Researchers measured Hg2OCl (at 671 nm, terlinguaite, lithium line, greatest principal value) and found that its refractive index is 2.66.
Researchers measured SrCO3 (at 589 nm, least principal value) and found that its refractive index is 1.52.
When CaTiO3 (at 589 nm, orthorhombic perovskite, single value) is measured, the refractive index is 2.38.
Researchers measured Dy3Al5O12 (at 589 nm) and found that its refractive index is 1.8613.
Researchers measured CaWO4 (at 430 nm) and found that its refractive index is 1.92.
When C (amorphous, film, a-C, dc magnetron sputtered at 500 W) is measured, the refractive index is 2.95.
Researchers measured Sr3Ce(PO4)(CO3)3 (at 589 nm, daqingshanite-(Ce), trigonal, in the basal plane) and found that its refractive index is 1.708.
Researchers measured (NH4)2SO4 (at 656 nm, middle principal value, 353 K) and found that its refractive index is 1.5179.
Researchers measured Ca2Mg3Al2Si6Al2O22(OH)2 (at 589 nm, tschermakite, least principal value) and found that its refractive index is 1.637.
When Na3Fe(SO4)3(H2O)3 (at 589 nm, trigonal, along c) is measured, the refractive index is 1.613.
When GeS2 (amorphous, film, at 632.8 nm, before light exposure, film under 100 nm thick) is measured, the refractive index is 2.131.
When Zn2(AsO4)(OH) (Pnnm, at 589 nm, adamite, middle principal value) is measured, the refractive index is 1.742.
Researchers measured Na4ClSi9Al3O24 (I4/m, at 589 nm, marialite, in the basal plane) and found that its refractive index is 1.54.
Researchers measured Mg2(PO4)F (P21/c, at 589 nm, wagnerite, natural mineral, least principal value) and found that its refractive index is 1.585.
When NaCl (Fm-3m, at 589 nm, halite) is measured, the refractive index is 1.54.
When BaSO4 (Pnma, at 589 nm, baryte, middle principal value, 373 K) is measured, the refractive index is 1.6364.
When Zn5(OH)6(CO3)2 (at 589 nm, hydrozincite, least principal value) is measured, the refractive index is 1.65.
When Cu2(OH)3Cl (R-3, at 589 nm, paratacamite, in the basal plane) is measured, the refractive index is 1.843.
When Ca2Nb2O7 (at 632.8 nm, least principal value) is measured, the refractive index is 1.97.
When Ca2Al(PO4)2OH (at 589 nm, middle principal value) is measured, the refractive index is 1.671.
Researchers measured KI (at 10600 nm) and found that its refractive index is 1.6191.
Researchers measured Hg(CN)2 (at 589 nm, 298 K) and found that its refractive index is 1.645.
When CsYb(SO4)2(H2O)4 (P21/c, at 435 nm, least principal value) is measured, the refractive index is 1.542.
Researchers measured CsI (wavelength not stated; infrared window material) and found that its refractive index is 1.79.
When CaPb3Al2Si10O27(H2O)3 (P-31c, at 589 nm, wickenburgite, along c) is measured, the refractive index is 1.648.
Researchers measured BaCe(CO3)2F (at 589 nm, huanghoite, natural mineral, mixed rare earths, along c) and found that its refractive index is 1.602.
When CaMg0.908Ti0.092Al0.184Si1.816O6 (at 589 nm, clinopyroxene, least principal value) is measured, the refractive index is 1.683.
When Na4Fe(CN)6(H2O)10 (P21/c, at 589 nm, greatest principal value) is measured, the refractive index is 1.544.
When Zn3(AsO4)2(H2O)8 (C2/m, at 589 nm, koettigite, natural crystal, some Co and Ni for Zn, greatest principal value) is measured, the refractive index is 1.671.
Researchers measured MgO (polycrystal, at 5000 nm) and found that its refractive index is 1.6368.
Researchers measured CuInS2 (at 1500 nm, in the basal plane, 298 K) and found that its refractive index is 2.6267.
When KH2PO4 (at 633 nm, listed as n0) is measured, the refractive index is 1.51.